- Co77Cr11.7Zr11.3 (amorphous): resistivity (lab-measured) 126 μΩ cm
- Cu0.890Al0.110 (5 wt% Al, 300 K): resistivity (lab-measured) 9.7 μΩ cm
- Al (printed as conductivity, 298 K): resistivity (lab-measured) 2.6 μΩ cm
- Ni0.802Fe0.168W0.031 (W-Permalloy, converted from wt.%): resistivity (lab-measured) 66 μΩ cm
- Cu0.903Zn0.097 (polycrystal, 90 wt% Cu, 293 K): resistivity (lab-measured) 3.8 μΩ cm
- Mo (electrical conductivity): resistivity (lab-measured) 5.2 μΩ cm
- CoSi2 (high residual resistivity from defects, 298 K): resistivity (lab-measured) 17 μΩ cm
- Pt0.851Ni0.149: resistivity (lab-measured) 24 μΩ cm
- Cd (295 K): resistivity (lab-measured) 7.3 μΩ cm
- Pt0.826Rh0.174 (nominal 10 wt% Rh, 273 K): resistivity (lab-measured) 19 μΩ cm
- Pt0.7976Ir0.2024 (polycrystal, annealed): resistivity (lab-measured) 31 μΩ cm
- Be (P63/mmc, polycrystal, hcp α, 99.9% pure, 600 K): resistivity (lab-measured) 13 μΩ cm